formula & method & density [g/cm³] \\
\hline
CI4 & experiment & 4.32 \\